Experimental results

Task: give the experimental result for BaFe12O19 (M-type hexaferrite).
Answer: density 5.3 g/cm³

Task: give the experimental result for Mn4Nb2O9 (P-3c1, 298 K).
Answer: density 5.2 g/cm³

Q: What density has been measured for AgGaS2?
A: 4.6 g/cm³.

Q: What density has been measured for ZrP2O7?
A: 3.2 g/cm³.